{"formula": "CaFeO3 (perovskite, Fe3+ site, charge-disproportionated state, for Fe, 4.2 K)", "source": "measured", "hyperfine field [T]": 41.5}
{"formula": "Ni (for Ni, 4.2 K)", "source": "measured", "hyperfine field [T]": 7.6}
{"formula": "Tb3Fe27Cr2 (polycrystal, site group 4 (Fe1, Fe11), for Fe, 4.2 K)", "source": "measured", "hyperfine field [T]": 23.8}
{"formula": "Fe0.51Cr0.49 (powder, bcc, mean of hyperfine field distribution, filed coarse-grained alloy, for Fe)", "source": "measured", "hyperfine field [T]": 16}
{"formula": "Pr2Fe14B (8j2 site, for Fe, 298 K)", "source": "measured", "hyperfine field [T]": 33.6}
{"formula": "Li0.35Zn0.2Ni0.1Fe2.35O4 (Fd-3m, spinel, octahedral B site, for Fe)", "source": "measured", "hyperfine field [T]": 40.8}
{"formula": "FeS (P-62c, powder, troilite, natural meteoritic troilite, for Fe, 298 K)", "source": "measured", "hyperfine field [T]": 31.4}
{"formula": "Fe2Nb (polycrystal, ε, hexagonal Laves phase, average over both Fe sites, for Fe, 20 K)", "source": "measured", "hyperfine field [T]": 5.4}
{"formula": "SrFe10O19 (P63/mmc, powder, magnetoplumbite, 2b site, nominal Fe-deficient composition, for Fe, 298 K)", "source": "measured", "hyperfine field [T]": 40.5}
{"formula": "Sr3Fe2O6.9 (perovskite-rocksalt intergrowth, n = 2, site I, Fe(4-δ)+, charge disproportionated, for Fe, 4 K)", "source": "measured", "hyperfine field [T]": 42.1}
{"formula": "GdFeO3 (powder, perovskite, in milled and annealed mixture with hematite, for Fe, 298 K)", "source": "measured", "hyperfine field [T]": 50.5}
{"formula": "Fe3O4 (powder, magnetite, tetrahedral A site, for Fe, 298 K)", "source": "measured", "hyperfine field [T]": 48.8}
{"formula": "Fe47Pd53 (Fm-3m, film, disordered fcc, disordered fcc component of partially ordered film, approximate average of distribution, for Fe)", "source": "measured", "hyperfine field [T]": 35}
{"formula": "Fe5Au95 (for Fe, 4.2 K)", "source": "measured", "hyperfine field [T]": 26}
{"formula": "Fe3Sn (P63/mmc, DO19, for Fe, 293 K)", "source": "measured", "hyperfine field [T]": 25.4}
{"formula": "YCoFe3B (2c site, for Fe, 78 K)", "source": "measured", "hyperfine field [T]": 23.94}
{"formula": "GdCo12B6 (Co in domain-wall centre, for Co, 4.2 K)", "source": "measured", "hyperfine field [T]": 2.03}
{"formula": "Fe2.25Mn0.75Si (powder, A,C sites, one of five components, for Fe, 4.2 K)", "source": "measured", "hyperfine field [T]": 10.5}
{"formula": "Fe2.875Cr0.125Al0.5Si0.5 (Fe with 4 Fe nearest neighbours (A,C site), for Fe, 298 K)", "source": "measured", "hyperfine field [T]": 20.32}
{"formula": "Tb3Fe26.0Cr3.0 (3:29 structure, average over Fe sites, for Fe, 300 K)", "source": "measured", "hyperfine field [T]": 17.2}
{"formula": "LaFe0.5Co0.5O3 (powder, hexagonal perovskite, average of a broad field distribution, for Fe, 298 K)", "source": "measured", "hyperfine field [T]": 26.3}
{"formula": "Fe2O3 (powder, hematite, minor phase in Ni-Cu-Zn ferrite sample, for Fe, 298 K)", "source": "measured", "hyperfine field [T]": 51.68}
{"formula": "NdP (for Nd)", "source": "measured", "hyperfine field [T]": 266}
{"formula": "Y2Fe14B (average over six Fe sites, for Fe, 4.2 K)", "source": "measured", "hyperfine field [T]": 33.7}